Zn4(OH)2Si2O7(H2O) (hemimorphite) was studied experimentally, and its unit cell equals a = 10.72 Å, b = 8.4 Å, c = 5.12 Å.